Q: What density has been measured for YbSBr (Pmmn, FeOCl type)?
A: 5.6 g/cm³.